Reported measurements

According to lab measurements, Gd (P63/mmc, (0001) face, α, close-packed hexagonal, basal plane) has a Vickers hardness of 69 kgf/mm².

According to lab measurements, Ni (Fm-3m, polycrystal, fcc, commercial purity, annealed) has a Vickers hardness of 64 kgf/mm².

In the laboratory, LaB6 shows a Vickers hardness of 2530 kgf/mm².

In the laboratory, FeAl2 (microhardness) shows a Vickers hardness of 1030 kgf/mm².

In the laboratory, Sn (film, plated) shows a Vickers hardness of 8 kgf/mm².

According to lab measurements, Ca5(PO4)3F (apatite) has a Vickers hardness of 530 kgf/mm².

According to lab measurements, CuInSe2 (I-42d, tetragonal) has a Vickers hardness of 235 kgf/mm².

According to lab measurements, CrN (film, sputtered coating on X155CrVMo12-1 steel, HV0.02) has a Vickers hardness of 1655 kgf/mm².

In the laboratory, TiN shows a Vickers hardness of 2000 kgf/mm².

According to lab measurements, RbBr (doped with 0.46 mol% Sr2+) has a Vickers hardness of 13.61 kgf/mm².

In the laboratory, TiN (HV10, 10 kgf load) shows a Vickers hardness of 2450 kgf/mm².

According to lab measurements, TiN0.70 (film, reactively sputtered, 50 gf load, 298 K) has a Vickers hardness of 3240 kgf/mm².